[measured] KH2PO4 (293 K): piezoelectric coefficient e36 = 0.14 C/m²